Measured properties

NH4HSO4 (approximate maximum, just above lower Curie point at -119 C, along c) by measurement -> spontaneous polarisation 0.8 μC/cm²
BaTiO3 by measurement -> spontaneous polarisation 27 μC/cm²